Values from experiment

Task: give the experimental result for Eu (4d, unresolved, for Eu).
Answer: core-level binding energy 134 eV

Task: give the experimental result for Cs2SnI6 (Fm-3m, film, 3d3/2, for Cs).
Answer: core-level binding energy 739 eV

Q: What core-level binding energy has been measured for CsPbBr3 (film, orthorhombic, 3d3/2, for Br)?
A: 68.96 eV.

Task: give the experimental result for K (2p1/2, for K).
Answer: core-level binding energy 297 eV

Q: What core-level binding energy has been measured for Li2O (O 1s, for O)?
A: 528.9 eV.

Task: give the experimental result for Si ((001) face, 2p peak, clean n-type surface, for Si).
Answer: core-level binding energy 99.7 eV

Q: What core-level binding energy has been measured for UO2 (4f7/2, for U)?
A: 379.2 eV.

Q: What core-level binding energy has been measured for MoS2 (2H, 3d3/2, commercial bulk sample, approximate, for Mo)?
A: 233 eV.

Q: What core-level binding energy has been measured for Zr (3s, for Zr)?
A: 431 eV.

Task: give the experimental result for Mn (2s, for Mn).
Answer: core-level binding energy 769.5 eV

Q: What core-level binding energy has been measured for Mg(PO3)2 (amorphous, O 1s, bridging oxygen, fitted component, C 1s referenced, for O)?
A: 533.5 eV.

Task: give the experimental result for CsPbBr3 (film, 4f5/2, for Pb).
Answer: core-level binding energy 143.2 eV

Task: give the experimental result for Cr2O3 (O 1s, average of database entries, for O).
Answer: core-level binding energy 530.2 eV

Q: What core-level binding energy has been measured for Th0.9Pr0.1O2 (3d5/2, relative to vacuum level, for Pr)?
A: 941.2 eV.

Task: give the experimental result for Bi2O3 (α, 4f5/2, main Bi3+ component of fitted peak, for Bi).
Answer: core-level binding energy 163.7 eV

Task: give the experimental result for V2O5 (O 1s, average of database entries, for O).
Answer: core-level binding energy 530.2 eV

Q: What core-level binding energy has been measured for PdO (3d5/2, C 1s set at 284.9 eV, for Pd)?
A: 336.9 eV.

Task: give the experimental result for CuO (film, Cu 2p3/2, fitted component in mixed corrosion film, for Cu).
Answer: core-level binding energy 933.9 eV

Task: give the experimental result for Si (amorphous, film, 2p3/2, relative to vacuum level, for Si).
Answer: core-level binding energy 104.01 eV

Task: give the experimental result for V2O5 (film, V 2p, minor component of native passive layer on Ti6Al4V film, overlaps O 1s satellites, for V).
Answer: core-level binding energy 516.7 eV

Task: give the experimental result for LiPF6 (F 1s, weak component, salt residue on cycled TiSnSb electrode, C 1s at 285.0 eV, for F).
Answer: core-level binding energy 687.5 eV

Task: give the experimental result for Na (2p, for Na).
Answer: core-level binding energy 30 eV

Task: give the experimental result for In2O3 (film, 3d3/2, film 3-4 nm thick, for In).
Answer: core-level binding energy 452.13 eV

Q: What core-level binding energy has been measured for TiO (film, Ti 2p3/2, minor component of native passive layer on Ti6Al4V film, for Ti)?
A: 454.8 eV.